Measured properties

## U3Ni3Sb4 (I-43d, polycrystal, Y3Au3Sb4 type, Curie-Weiss fit above 100 K, for U)
Lab-measured results
effective paramagnetic moment: 3.65 μB

## RbMnF4 (powder, for Mn)
Lab-measured results
effective paramagnetic moment: 5 μB